Q: What cohesive energy has been measured for Mn (heat of atomization, 300 K)?
A: 66.7 kcal/mol.

Task: give the experimental result for Fe (heat of formation of gaseous atoms).
Answer: cohesive energy 100 kcal/mol